{"formula": "InSb (F-43m, 1e+19 carriers per cm³, zincblende, approximate, doping about 1e19 cm-3, 77 K)", "source": "experimental", "hole mobility [cm²/(V s)]": 700}